Experimental results

Researchers measured K2TiO3 and found that its melting point is 810 °C.